Experiment gives GeBi6Te10 (trigonal) a unit cell of a = 4.359 Å, c = 102.01 Å.
Experiments find that ZrO2 (tetragonal, face-centred tetragonal cell) has a unit cell of a = 5.084 Å, c = 5.165 Å.
Experiments find that LaNi5H6 (P31m) has a unit cell of a = 5.43 Å, c = 4.28 Å.
Experiments find that AuCdSb (cubic) has a unit cell of a = 6.253 Å.
Experiment gives Ga (orthorhombic, A11) a unit cell of a = 4.519 Å, b = 7.657 Å, c = 4.526 Å.
Experiment gives ZrTiO1.92N1.23 (defect fluorite) a unit cell of a = 4.95 Å.
Experiment gives CdS (hexagonal) a unit cell of a = 4.137 Å, c = 6.716 Å.
Experiment gives PbCu(AsO4)(OH) (duftite) a unit cell of b = 9.14 Å.